BiPt is a metallic conductor, and has no band gap. Nb3Bi is a metallic conductor, and has no band gap.